Values from experiment

formula, source, resistivity [μΩ cm]
W (1273 K), experimental, 33
"Th (polycrystal, 573.2 K)", experimental, 32.5